Laboratory data

According to lab measurements, P (black, orthorhombic) has a unit cell of a = 3.314 Å, b = 4.376 Å, c = 10.48 Å. According to lab measurements, Ag2CdSnSe4 (orthorhombic) has a unit cell of b = 7.372 Å.